Energy gap
- CsCdGdSe3: 2.6 eV
- Cu3GdS3: 1.62 eV
- silver metagermanate: 1.8 eV
- Y5Ge3: 0 eV